Laboratory data

formula & method & thermal conductivity [W/(m K)] \\
\hline
Y3Al5O12 (ceramic, garnet, Nd-doped, fine-grained, 298 K) & experiment & 9.58 \\
SiC (beta, 298 K) & experiment & 193 \\
U (373 K) & experiment & 29.46 \\
La2Zr2O7 (ceramic, pyrochlore, approximate value, 1073 K) & experiment & 1.54 \\